Values from experiment

## RbMnF4(H2O) (powder, 100 K)
Measured results
unit cell: a = 13.859 Å, b = 6.446 Å, c = 10.492 Å

## SnSSe (P-3m1, CdI2 type (C6))
Measured results
unit cell: c = 6.05 Å

## Zn3(V0.5P1.5)O8
Measured results
unit cell: a = 15.941 Å, b = 5.314 Å, c = 8.265 Å

## Ba0.8Sr1.2K0.4Na0.6Nb5O15 (ceramic, tetragonal tungsten bronze)
Measured results
unit cell: a = 12.446 Å, c = 3.954 Å